compound & method & density [g/cm³] \\
\hline
TiN (Fm-3m, osbornite, calculated from unit cell) & experiment & 5.4 \\
ZnCO3 (R-3c, calcite type) & experiment & 4.43 \\
H2O (ice Ic) & experiment & 0.93 \\
KMg3(AlSi3O10)(OH)2 (C2/m, phlogopite) & experiment & 2.8 \\